By experiment, one obtains for GaAs (cubic, r63 (equal to r41 in cubic crystal)) a Pockels coefficient of 1.7 pm/V.
Measurements on RbTiOPO4 (r13, unclamped) yield a Pockels coefficient of 9.7 pm/V.
Measurements on BaTiO3 (at 546 nm, r51, unclamped) yield a Pockels coefficient of 1640 pm/V.
Measurements on LiTaO3 (effective linear coefficient r_c) yield a Pockels coefficient of 22 pm/V.
Measurements on KH2PO4 (at 500 nm, r63) yield a Pockels coefficient of 9.5 pm/V.
By experiment, one obtains for NH4H2PO4 (at 546 nm, r63, clamped) a Pockels coefficient of 5.5 pm/V.
By experiment, one obtains for LiNbO3 (at 633 nm, r33, bulk, approximate) a Pockels coefficient of 31 pm/V.
Measurements on CdS (at 1150 nm, hexagonal, r13, unclamped) yield a Pockels coefficient of 3.1 pm/V.
Measurements on PbTiO3 (tetragonal, r33) yield a Pockels coefficient of 5.9 pm/V.
By experiment, one obtains for Sr0.75Ba0.25Nb2O6 (at 630 nm, effective rc = r33-(n1/n3)^3 r13, unclamped) a Pockels coefficient of 1410 pm/V.
Measurements on KH2PO4 (at 546 nm, r41 = r52) yield a Pockels coefficient of 8.77 pm/V.
By experiment, one obtains for LiNbO3 (at 3390 nm, trigonal 3m, effective rc = r33 - (no/ne)^3 r13, unclamped) a Pockels coefficient of 18 pm/V.
Measurements on GaAs (at 1060 nm, zincblende, r41, unclamped) yield a Pockels coefficient of -1.17 pm/V.
Measurements on ZnTe (F-43m, at 690 nm, zincblende, r41, unclamped) yield a Pockels coefficient of 3.95 pm/V.
Measurements on GaAs (F-43m, zincblende, r41, approximate) yield a Pockels coefficient of 1.4 pm/V.
Measurements on LiNbO3 (at 633 nm, r22 unclamped, absolute value, congruent, doped 1.5 mol% ZrO2, 298 K) yield a Pockels coefficient of 6.1 pm/V.